In the laboratory, PbBi4S7 (monoclinic) shows a monoclinic angle β of 105.02 °.